Laboratory data

composition, source, Néel temperature [K]
"UCo2Si2 (I4/mmm, ThCr2Si2 type)", measured, 85
"CoO (Fm-3m, NaCl type)", measured, 287.25
"EuFe2As2 (Fe sublattice ordering, undoped parent)", measured, 190
"MnGeO3 (Pbca, orthopyroxene (enstatite type))", measured, 10.9
"TbCu2In (Fm-3m, L2_1 (Heusler))", measured, 6
"EuFeO3 (orthorhombic distorted perovskite, canted antiferromagnet, printed as Curie temperature)", measured, 663
BiFeO3 (trigonal), measured, 643
UNiAl, measured, 19.3
MnS2, measured, 48
Rb2IrCl6 (Fm-3m), measured, 1.8
"La0.33Sr0.67FeO3 (approximate, coincides with charge ordering)", measured, 207
IrF6 (approximate value), measured, 8
Ba2DyRuO6 (double perovskite), measured, 47
"Li0.03Mn0.97Se (Fm-3m, NaCl type)", measured, 90
"La2CuO3.97 (approximate, oxygen-deficient y = 0.03)", measured, 290
Sm2ZrS5 (powder), measured, 4.5
Tb (helical to paramagnetic), measured, 229
Mn2Ge0.12Sb0.88, measured, 244
GdPdSn, measured, 14.5
Sr2MnWO6, measured, 10
"NdCu4Ag (F-43m, MgCu4Sn type)", measured, 4.3
SrFeO3 (approximate), measured, 134
"UOSe (P4/nmm, PbFCl type)", measured, 90
"Sr2MnWO6 (cubic, (NH4)3FeF6 type)", measured, 10
"CuB2O4 (I-42d, onset of commensurate weakly ferromagnetic order, zero field; incommensurate below 10 K)", measured, 20
MnTe2, measured, 83.84
"YbFeO3 (orthorhombic distorted perovskite, canted antiferromagnet, printed as Curie temperature)", measured, 632
LaFeO3 (orthorhombic perovskite), measured, 738
"VF2 (P42/mnm, rutile, helimagnetic ordering)", measured, 7
"NiO (film, 3 monolayer film on Ag, below bulk)", measured, 390
KCr3(SO4)2(OH)6 (jarosite), measured, 4
TbBaFe2O5, measured, 450